Experimental results

Researchers measured Ni(IO3)2(H2O)2 (β) and found that its unit cell is a = 9.18 Å, b = 12.2 Å, c = 6.6 Å. When MnSi1.7326 (Nowotny chimney ladder, incommensurate composite structure) is measured, the unit cell is a = 5.524 Å.